Experimental results

Experiments find that HoCd (Pm-3m, CsCl type, sample with excess rare earth) has a Curie-Weiss temperature of 36 K.
Experiments find that La5Re3MgO16 (pillared perovskite) has a Curie-Weiss temperature of -575 K.
Experiments find that Co2AlO4 (spinel) has a Curie-Weiss temperature of -30 K.
Experiments find that FeS (P63/mmc, NiAs type (1C), fitted in high-temperature 1C phase, crystal composition near Fe0.996S) has a Curie-Weiss temperature of -1160 K.
Experiments find that HoB4 (P4/mbm, UB4 type, grown from Al flux) has a Curie-Weiss temperature of -7 K.
Experiment gives CoCO3 (R-3c) a Curie-Weiss temperature of -52 K.
Experiment gives Sm0.67Sr0.33MnO3 (fit above about 2Tc) a Curie-Weiss temperature of 175 K.
Experiments find that Nd (α, in the basal plane) has a Curie-Weiss temperature of 5 K.
Experiments find that YbNiSb has a Curie-Weiss temperature of -13 K.
Experiments find that Ca1.5Sr0.5RuO4 has a Curie-Weiss temperature of 0 K.
Experiment gives Cd0.2Co0.95Ti0.15Fe1.7O4 (Fd-3m, spinel) a Curie-Weiss temperature of 752 K.
Experiments find that MnAl (approximate) has a Curie-Weiss temperature of 646 K.
Experiments find that Co (Fm-3m, fcc, from high-temperature Curie-Weiss fit) has a Curie-Weiss temperature of 1400 K.
Experiments find that Cr(ClO4)2(H2O)6 has a Curie-Weiss temperature of 0 K.
Experiments find that Fe2VO4 (Fd-3m, spinel, asymptotic, from Néel hyperbola fit) has a Curie-Weiss temperature of -550 K.
Experiments find that ZnMn0.5Ga1.5O4 (spinel, quenched from 1150 °C) has a Curie-Weiss temperature of -60 K.